As measured, Ba0.3Nd0.7CoO3 (powder, pseudocubic perovskite, doubled pseudocubic cell, nominal oxygen content) is found to have a unit cell of a = 7.675 Å.
Gd3Ni7B2 (P63/mmc, 298 K) was studied experimentally, and its unit cell equals a = 5.118 Å.
As measured, Al4FeSi2 (tetragonal) is found to have a unit cell of a = 6.13 Å, c = 9.46 Å.
As measured, Mg(OH)2 (P-3m1, brucite) is found to have a unit cell of a = 3.125 Å, c = 4.75 Å.
KSm2(NH2)7 was studied experimentally, and its unit cell equals a = 6.654 Å, b = 10.06 Å, c = 15.66 Å.
PbSe (cubic, 299 K) was studied experimentally, and its unit cell equals a = 6.124 Å.
Fe1.11Ni1.33Te2 (R3m, high-temperature rhombohedral (Fe,Ni)3Te2(h)) was studied experimentally, and its unit cell equals a = 3.969 Å, c = 20.37 Å.
Y (Im-3m, β, bcc, high-temperature phase, above 1479 C) was studied experimentally, and its unit cell equals a = 4.08 Å.